Values from experiment

[measured] ErI3: melting point = 1004 °C
[measured] Ca(ClO3)2: melting point = 340 °C
[measured] Be3Al2Si6O18 (P6/mcc, beryl): melting point = 1420 °C
[measured] SiO2 (beta-cristobalite): melting point = 1713 °C
[measured] Pu3Si2 (incongruent): melting point = 1441 °C
[measured] LaTl (congruent): melting point = 1220 °C
[measured] CoF2 (P42/mnm, rutile): melting point = 1200 °C
[measured] POClBr2: melting point = 31 °C
[measured] Cs2SnAs2Se9 (monoclinic, congruent, approximate): melting point = 258 °C
[measured] Lu: melting point = 1652 °C
[measured] Cr7C3 (incongruent (peritectic)): melting point = 1782 °C
[measured] SnTe (Fm-3m, rock salt): melting point = 807 °C
[measured] NaNO3: melting point = 312 °C
[measured] FeCl3(H2O)2.5: melting point = 56 °C
[measured] Fe3Sb2: melting point = 1014 °C
[measured] MnF2: melting point = 920 °C
[measured] Fe2Si: melting point = 1212.4 °C
[measured] Cu (polycrystal, 99.9% Cu): melting point = 1085 °C
[measured] Sb (thermodynamic scale): melting point = 630 °C
[measured] PbS: melting point = 1118 °C
[measured] LiClO3(H2O)3 (congruent, trihydrate): melting point = 8 °C
[measured] CoAl2O4 (Fd-3m, spinel): melting point = 1960 °C
[measured] TeO2 (paratellurite (α)): melting point = 733 °C
[measured] Li2B4O7: melting point = 930 °C